Experimental results

Ag (approximate temperature, 1200 K) was studied experimentally, and its mean surface energy equals 1.14 J/m².

Ag (at the melting point) was studied experimentally, and its mean surface energy equals 1.12 J/m².

In (generally measured just below melting point) was studied experimentally, and its mean surface energy equals 0.63 J/m².

Ag (solid at melting point, 1235 K) was studied experimentally, and its mean surface energy equals 1.14 J/m².

H2O (ice, just below melting point, approximate) was studied experimentally, and its mean surface energy equals 0.11 J/m².

As measured, Al2O3 (2003 K) is found to have a mean surface energy of 0.988 J/m².

As measured, SiC (hexagonal) is found to have a mean surface energy of 3 J/m².

VC was studied experimentally, and its mean surface energy equals 1.35 J/m².

Cu (solid, extrapolated to melting point, 1357 K) was studied experimentally, and its mean surface energy equals 1.72 J/m².

As measured, SiO2 (powder, quartz) is found to have a mean surface energy of 0.78 J/m².

Au (in air, 1241 K) was studied experimentally, and its mean surface energy equals 1.39 J/m².

W was studied experimentally, and its mean surface energy equals 2.8 J/m².

As measured, Al (Fm-3m, polycrystal, fcc) is found to have a mean surface energy of 1.169 J/m².

As measured, Pt (in vacuum, 1583 K) is found to have a mean surface energy of 2.34 J/m².

Al (Fm-3m, fcc, average orientation) was studied experimentally, and its mean surface energy equals 0.98 J/m².

Nb (in vacuum, 2520 K) was studied experimentally, and its mean surface energy equals 2.1 J/m².

Cr (solid at melting point) was studied experimentally, and its mean surface energy equals 2.3 J/m².

As measured, Ni (in vacuum, 1492 K) is found to have a mean surface energy of 1.86 J/m².

Ni (approximate value) was studied experimentally, and its mean surface energy equals 1.6 J/m².

Ni (solid-vapour, nearly isotropic, 1400 K) was studied experimentally, and its mean surface energy equals 2.04 J/m².

Pb was studied experimentally, and its mean surface energy equals 0.56 J/m².

As measured, Cu0.381Ni0.619 (1223 K) is found to have a mean surface energy of 1.8 J/m².

As measured, Al2O3 (in helium, 2123 K) is found to have a mean surface energy of 0.905 J/m².

As measured, Mo (bcc, may be adjusted to stated temperature, 2623 K) is found to have a mean surface energy of 2.4 J/m².

TiC (in inert atmosphere, averaged over orientations, 1373 K) was studied experimentally, and its mean surface energy equals 1.19 J/m².

As measured, Ni (crystal-vapor, generally at elevated temperature) is found to have a mean surface energy of 2.28 J/m².

As measured, MgAl2O4 (spinel, surface enthalpy, average over faces, derived indirectly) is found to have a mean surface energy of 1.8 J/m².

As measured, W is found to have a mean surface energy of 2.765 J/m².

As measured, Ta (bcc, value for 0 K, 0 K) is found to have a mean surface energy of 2.9 J/m².

In (385 to 416 K) was studied experimentally, and its mean surface energy equals 0.633 J/m².

Fe was studied experimentally, and its mean surface energy equals 2.1 J/m².

As measured, NaCl (powder, finely divided; assumes solid-vapour tension at saturation equals solid-liquid tension from solubility) is found to have a mean surface energy of 0.227 J/m².